Values from experiment

formula & method & plasma energy [eV] \\
\hline
Au (Drude model parameter) & experiment & 9.1 \\
Al (intraband Drude strength, 298 K) & experiment & 12 \\
Pt (300 K) & experiment & 6.6 \\
Zn & experiment & 10 \\
RuO2 (Drude term of Drude-Lorentz fit, bulk) & experiment & 5.2 \\